{"formula": "Sn (I41/amd, β (white tin))", "source": "measured", "work function [eV]": 4.3}
{"formula": "TiN (effective thermionic, coating on W, 2000 K)", "source": "measured", "work function [eV]": 4}
{"formula": "Al (fcc)", "source": "measured", "work function [eV]": 4.3}
{"formula": "Ti2O3 ((10-12) face, UHV cleaved)", "source": "measured", "work function [eV]": 3.9}
{"formula": "Mo ((100) face, bcc)", "source": "measured", "work function [eV]": 4.4}
{"formula": "Fe (Im-3m, (001) face, bcc)", "source": "measured", "work function [eV]": 4.7}
{"formula": "Rh ((111) face)", "source": "measured", "work function [eV]": 5.4}
{"formula": "W ((110) face)", "source": "measured", "work function [eV]": 5.3}
{"formula": "Os (Richardson value)", "source": "measured", "work function [eV]": 5.9}
{"formula": "Nb (wire)", "source": "measured", "work function [eV]": 4}
{"formula": "Au (approximate)", "source": "measured", "work function [eV]": 5.1}
{"formula": "LaS (1700 K)", "source": "measured", "work function [eV]": 4.2}
{"formula": "LaB6 (thermionic electron emitter)", "source": "measured", "work function [eV]": 2.7}
{"formula": "Ta (Richardson work function from emission slope)", "source": "measured", "work function [eV]": 4.1}
{"formula": "Cr (approximate)", "source": "measured", "work function [eV]": 4.5}
{"formula": "Cu ((100) face)", "source": "measured", "work function [eV]": 4.6}